## ZnCr2O4 (spinel)
Lab-measured results
Curie-Weiss temperature: -390 K

## Mn3O4 (I41/amd, tetragonal spinel, from susceptibility at 80-340 K)
Lab-measured results
Curie-Weiss temperature: -230 K

## CePdSb (hexagonal, Curie-Weiss fit above 50 K)
Lab-measured results
Curie-Weiss temperature: 10 K

## FeO (fcc Fe lattice)
Lab-measured results
Curie-Weiss temperature: -570 K